composition	reflectance (experimental) [%]
V (at 700 nm)	59
Co2CuS4 (at 470 nm, carrollite)	41
Cu3(VO4)2 (P-1, at 470 nm, mcbirneyite)	18.5
Cu3VS4 (P-43m, at 400 nm, sulvanite)	30.8